Experimental results

formula & method & bond length [Å] \\
\hline
NbF5 (NbF5 type, monoclinic, bridging F, for Nb-F) & experiment & 2.06 \\
RbCl (Fm-3m, NaCl type, for Rb-Cl) & experiment & 3.29 \\